CsNdTa2O7 is known to have a gap of about 4.4 eV. How wide is the gap in neodymium(III) sulfide? It's approximately 2.65 eV.